Values from experiment

In the laboratory, CaMgSi2O6 (diopside, along b) shows a linear thermal expansion coefficient of 15.5 10⁻⁶/K. In the laboratory, SiC (ceramic, hot-isostatic-pressed, >99.5% SiC, zero porosity, 303 to 1773 K) shows a linear thermal expansion coefficient of 4.5 10⁻⁶/K.